Values from experiment

Experiment gives H4P2O7 a formation enthalpy of -513.7 kcal/mol.

Experiments find that LiAlH4 (298 K) has a formation enthalpy of -28.5 kcal/mol.